Laboratory data

formula & method & activation energy of ionic conduction [eV] \\
\hline
La10Si5.8Fe0.2O26.9 (P63/m, apatite, for O, 673 to 823 K) & experiment & 0.96 \\
Bi2Sr2Nb2GaO11.5 (Aurivillius, for O) & experiment & 1.3 \\
Li6PS5Br (argyrodite, for Li) & experiment & 0.32 \\
(ZrO2)0.91(Sc2O3)0.09 (for O, 673 to 773 K) & experiment & 1.3 \\
La0.8Sr0.2Ga0.8Mg0.2O3 (perovskite, for O, 1123 to 1273 K) & experiment & 0.63 \\
KBr (intrinsic, for K) & experiment & 1.9 \\
(ThO2)0.92(Y2O3)0.08 (Fm-3m, fluorite, oxygen pressure below 1e-5 atm, for O, 1273 to 1673 K) & experiment & 1.4 \\
NaBr (from fit of sigma times T, 573 to 723 K) & experiment & 0.84 \\